- W (low coverage, for Cs): heat of adsorption (measured) 2.8 eV
- W ((321) face, binding energy of single W adatom, for W, 20 K): heat of adsorption (measured) 6.7 eV
- Mo (polycrystal, desorption activation energy from mean surface lifetime, for Br, 1430 to 1625 K): heat of adsorption (measured) 3.7 eV